NaCl (Fm-3m) was studied experimentally, and its shear modulus equals 14.5 GPa.
As measured, Cu (oxygen-free copper, 99.9%) is found to have a shear modulus of 44 GPa.
As measured, Mo0.682Re0.318 (polycrystal, bcc, vacuum melted, 293 K) is found to have a shear modulus of 132 GPa.
VC was studied experimentally, and its shear modulus equals 159 GPa.
Er (0 K) was studied experimentally, and its shear modulus equals 31.2 GPa.
As measured, Fe (ferromagnetic, unrelaxed, resolved along <111> on {110}, {211} or {321}) is found to have a shear modulus of 75.7 GPa.
Si (treated as isotropic solid) was studied experimentally, and its shear modulus equals 68.1 GPa.
Ni (polycrystal, wire hardened by stretching, anisotropic, torsion) was studied experimentally, and its shear modulus equals 74.24 GPa.
As measured, MgO(Al2O3)2.61 (Fd-3m, spinel, Hill average from single-crystal elastic constants, 298 K) is found to have a shear modulus of 115.35 GPa.
As measured, Mg2SiO4 (olivine, Hill average of single-crystal constants, 298 K) is found to have a shear modulus of 81.2 GPa.
RbBr (Fm-3m, rock salt, Hill average of single-crystal constants, 295 K) was studied experimentally, and its shear modulus equals 6.46 GPa.
SiC was studied experimentally, and its shear modulus equals 186 GPa.
As measured, U (low reliability) is found to have a shear modulus of 70.3 GPa.
C (amorphous, film, tetrahedral amorphous carbon (ta-C)) was studied experimentally, and its shear modulus equals 337 GPa.
Nb (averaged experimental value referred to 0 K, 0 K) was studied experimentally, and its shear modulus equals 38.25 GPa.
As measured, NaI (polycrystal, 298 K) is found to have a shear modulus of 8.5 GPa.